According to lab measurements, KYGeS4 (monoclinic, 115 K) has a unit cell of a = 6.42 Å, b = 6.6 Å, c = 8.49 Å.
In the laboratory, Fe (Fm-3m, γ, fcc, phase stable above 1183 K) shows a unit cell of a = 3.647 Å.
According to lab measurements, YCrO3 (GdFeO3-type perovskite, ambient conditions) has a unit cell of a = 5.243 Å, b = 5.524 Å, c = 7.536 Å.
In the laboratory, Zr2TlC (P63/mmc, Cr2AlC type (H-phase)) shows a unit cell of a = 3.36 Å, c = 14.79 Å.
According to lab measurements, UCo3B2 (P6/mmm, CeCo3B2 type) has a unit cell of a = 4.956 Å, c = 3.072 Å.
In the laboratory, NaAlSiO4 (α-carnegieite (cubic), high-temperature cubic form) shows a unit cell of a = 7.37 Å.
According to lab measurements, Sn0.98Co4Sb12 (Im-3, filled skutterudite) has a unit cell of a = 9.114 Å.
In the laboratory, Al3Fe (monoclinic) shows a unit cell of a = 15.49 Å, b = 8.08 Å, c = 12.47 Å.
In the laboratory, InNa5Te4 shows a unit cell of a = 7.427 Å, b = 20.154 Å, c = 17.733 Å.
In the laboratory, LiRbF2 shows a unit cell of a = 5.83 Å, b = 11.16 Å, c = 7.86 Å.
In the laboratory, WO3 (P4/ncc, α (tetragonal, P4/ncc), 1100 K) shows a unit cell of a = 5.289 Å, c = 7.863 Å.
In the laboratory, ThZr2H7 (Fd-3m, cubic, spinel-type metal sublattice, composition ThZr2H7+x) shows a unit cell of a = 9.124 Å.
According to lab measurements, (NO)Hf(NO3)5 (I41/a) has a unit cell of a = 13.659 Å, c = 25.475 Å.
In the laboratory, Fe8N (α'', 293 K) shows a unit cell of a = 5.72 Å, c = 6.29 Å.
In the laboratory, MgSO4(H2O)6 (hexahydrite) shows a unit cell of a = 10.11 Å, b = 7.21 Å, c = 24.41 Å.
In the laboratory, LaYbS3 (β, NdYbS3 type) shows a unit cell of a = 12.604 Å, b = 9.493 Å, c = 3.914 Å.
In the laboratory, Hg1.25TiS2 (monoclinic) shows a unit cell of a = 5.921 Å, b = 3.407 Å, c = 8.866 Å.
According to lab measurements, Co3Sn2S2 (rhombohedral, hexagonal setting) has a unit cell of c = 13.177 Å.
In the laboratory, Ga (face-centred orthorhombic, 293 K) shows a unit cell of a = 4.52 Å, b = 7.66 Å, c = 4.526 Å.
In the laboratory, Cu2Pb5(SO4)3(CO3)(OH)6 (caledonite) shows a unit cell of b = 7.146 Å.
According to lab measurements, Cu2ZnGeS4 (orthorhombic) has a unit cell of a = 7.506 Å.
According to lab measurements, Au0.619Ag0.141Cu0.240 (Fm-3m, fcc, nominal composition, quenched from 600 C) has a unit cell of a = 3.975 Å.
In the laboratory, BeMn(PO4)(OH) (väyrynenite) shows a unit cell of a = 5.411 Å, b = 14.49 Å, c = 4.73 Å.
In the laboratory, Ni3Sn4 (Ni3Sn4 type) shows a unit cell of b = 4.061 Å, c = 5.187 Å.